Measured properties

[measured] TiO2 (Pbca, at 589 nm, brookite, polarization-averaged): refractive index = 2.623
[measured] CdS (at 515 nm, hexagonal (6mm), in the basal plane): refractive index = 2.743
[measured] CaTiSiO5 (at 535 nm, titanite, greatest principal value): refractive index = 2.0639
[measured] Nd2O3 (film, at 550 nm): refractive index = 1.95
[measured] InP (at 1306 nm): refractive index = 3.2
[measured] Na6Ca2Al6Si6O24(SO4)2 (at 589 nm, hauyne, approximate): refractive index = 1.502
[measured] FeGe(OH)6 (at 589 nm, stottite, along c): refractive index = 1.728
[measured] KI (at 434 nm, 293 K): refractive index = 1.704
[measured] CuSO4(H2O)5 (at 589 nm, triclinic, least principal value, 298 K): refractive index = 1.514
[measured] SiC (at 400 nm, hexagonal, in the basal plane, 293 K): refractive index = 2.765
[measured] Na2HAsO4(H2O)12 (at 589 nm, monoclinic, least principal value): refractive index = 1.445
[measured] Na2Ca2(CO3)3 (at 589 nm, shortite, middle principal value): refractive index = 1.555